composition	unit cell (lab-measured)
Al2Si2O5(OH)4 (halloysite, pseudo-hexagonal cell)	a = 5.1 Å, b = 8.9 Å, c = 7.2 Å
SnEr3C (Pm-3m, cubic antiperovskite)	a = 4.806 Å
Co3AlC0.59 (Pm-3m, perovskite)	a = 3.7 Å
Cs3Tl2Cl9 (K7_2)	a = 12.84 Å, c = 18.32 Å
KFe3(AlSi3O10)(OH)2 (annite, 1M mica)	b = 9.33 Å
CaRh1.2Sn4.5 (Pm-3n, Pr3Rh4Sn13 type)	a = 9.702 Å
VBr2 (hexagonal)	a = 3.776 Å, c = 6.192 Å
Fe3O4 (Fd-3m, inverse spinel)	a = 8.37 Å
EuSi (TlI type)	a = 4.72 Å, b = 11.15 Å, c = 3.99 Å
Pb12Sb3As2BiS21 (marcobaldiite, triclinic)	a = 8.925 Å, b = 29.414 Å, c = 8.53 Å
Na4B10O17(H2O)7 (ezcurrite)	a = 8.598 Å, b = 9.57 Å, c = 6.576 Å
Dy5S7 (monoclinic)	a = 12.84 Å, b = 3.81 Å, c = 11.61 Å
RbLi2Be2F7 (monoclinic cell)	a = 12.376 Å, b = 4.948 Å, c = 10.054 Å
Nd5Sb3 (P63/mcm, D8_8)	a = 9.18 Å, c = 6.463 Å
Y2O3 (cubic)	a = 10.604 Å
AlOCl (powder)	a = 3.61 Å, b = 7.67 Å, c = 3.62 Å
CoTe2 (P-3m1, CdI2 type, high-temperature)	a = 3.792 Å, c = 5.414 Å
Cr23.6Ni46.5Mo29.9 (P phase, orthorhombic)	a = 9.07 Å, b = 16.98 Å, c = 4.75 Å
Sm2Pb3Sn3S12 (orthorhombic)	a = 3.923 Å, b = 20.119 Å, c = 11.611 Å
Ba0.67Pt3B2 (hexagonal Ba0.67Pt3B2 type)	a = 6.161 Å, c = 5.268 Å
LaCrSe3 (NH4CdCl3 type, Pnam)	a = 8.11 Å, b = 13.79 Å, c = 3.96 Å
CaPd(OH)6 (P-31c)	a = 5.66 Å, c = 9.23 Å
NdFeO3 (orthorhombic)	a = 5.453 Å, b = 5.584 Å, c = 7.768 Å
Sb2O3 (valentinite)	a = 4.91 Å, b = 12.46 Å, c = 5.41 Å
KMgF3 (perovskite, cubic or pseudocubic cell)	a = 4.01 Å
Rh2VSn (tetragonally distorted Heusler)	a = 4.062 Å, c = 7.291 Å
LuMnO3 (orthorhombic (high-pressure phase), high-pressure preparation)	a = 5.205 Å, b = 5.79 Å, c = 7.31 Å
EuCl3(H2O)6 (monoclinic)	a = 7.936 Å, b = 6.529 Å, c = 9.659 Å
CdMg(CO3)2 (R-3, dolomite type)	a = 4.777 Å, c = 15.641 Å
YHg (Pm-3m, CsCl type)	a = 3.677 Å
NaTl2Co(NO2)6 (J2_1 or related structure)	a = 10.25 Å
CoAs3 (Im-3, skutterudite)	a = 8.189 Å